$E_g$(Li2In2GeS6) = 3.45 eV.

LiC12 is a metal, with no bandgap.